As measured, Pt0.949Ir0.051 (composition converted from wt%) is found to have a thermal conductivity of 42 W/(m K).

Si3N4 (ceramic, hot-pressed, 293 K) was studied experimentally, and its thermal conductivity equals 15 W/(m K).

As measured, BeO (P63mc, wurtzite, average of c and a axes, 300 K) is found to have a thermal conductivity of 370 W/(m K).

As measured, Ag (1000 K) is found to have a thermal conductivity of 376 W/(m K).

As measured, Al2SiO4F2 (topaz, mean over directions, natural, 298 K) is found to have a thermal conductivity of 11 W/(m K).

As measured, Fe0.879Si0.121 (polycrystal, Fe-6.5 wt% Si, rapidly quenched, 304 K) is found to have a thermal conductivity of 19 W/(m K).

As measured, ThO2 (0% porosity, 1673 K) is found to have a thermal conductivity of 2.5 W/(m K).

Mg (293 K) was studied experimentally, and its thermal conductivity equals 155 W/(m K).

As measured, C (diamond, type IIa, approximate peak value, 80 K) is found to have a thermal conductivity of 15000 W/(m K).

La2Zr2O7 (Fd-3m, ceramic, pyrochlore, 1073 K) was studied experimentally, and its thermal conductivity equals 1.6 W/(m K).

As measured, Al0.9448Mg0.0552 (at solidus, along solidification direction, 851 K) is found to have a thermal conductivity of 154 W/(m K).

As measured, Sn (solid at its melting point) is found to have a thermal conductivity of 56 W/(m K).

Bi0.925Ca0.075CuSeO (lattice part, approximate value, 923 K) was studied experimentally, and its thermal conductivity equals 0.45 W/(m K).

Pt (173 K) was studied experimentally, and its thermal conductivity equals 73 W/(m K).

Li (298 K) was studied experimentally, and its thermal conductivity equals 85 W/(m K).

As measured, Al (solid) is found to have a thermal conductivity of 240 W/(m K).

As measured, Al (0.3% impurities, 473 K) is found to have a thermal conductivity of 227 W/(m K).

ZnO (298 K) was studied experimentally, and its thermal conductivity equals 40 W/(m K).

Si3N4 (amorphous, 300 K) was studied experimentally, and its thermal conductivity equals 0.96 W/(m K).

As measured, Cd (pure, redistilled, cast, 103 K) is found to have a thermal conductivity of 101 W/(m K).

As measured, TaBe12 (1033 K) is found to have a thermal conductivity of 31 W/(m K).

C (film, diamond, nanocrystalline, 22 nm grains, 2.17 um thick, 298 K) was studied experimentally, and its thermal conductivity equals 17 W/(m K).

As measured, Sc1.8Yb0.2O3 (ceramic) is found to have a thermal conductivity of 4.2 W/(m K).

CaMg(CO3)2 (dolomite, in the basal plane, 298 K) was studied experimentally, and its thermal conductivity equals 4.7 W/(m K).

As measured, C (graphite, pyrolytic, in the basal plane, 500 K) is found to have a thermal conductivity of 1130 W/(m K).

SrTiO3 (250 K) was studied experimentally, and its thermal conductivity equals 12 W/(m K).

W (173 K) was studied experimentally, and its thermal conductivity equals 204 W/(m K).

Pt (commercially pure metal, 293 K) was studied experimentally, and its thermal conductivity equals 73 W/(m K).

As measured, Sn (moderate temperatures, up to 400 F) is found to have a thermal conductivity of 64 W/(m K).

As measured, Au (pure) is found to have a thermal conductivity of 310 W/(m K).

As measured, Sn (commercially pure, 293 K) is found to have a thermal conductivity of 73 W/(m K).

Si3N4 (ceramic, sintered tool ceramic) was studied experimentally, and its thermal conductivity equals 25 W/(m K).